Measured properties

- Al2O3 (ceramic, α, at 1 MHz): static permittivity (lab-measured) 9.3
- BaZr0.25Ti0.75O3 (film, perovskite, at 100 kHz, zero field, polycrystalline film on Pt/Ti/SiO2/Si, 293 K): static permittivity (lab-measured) 507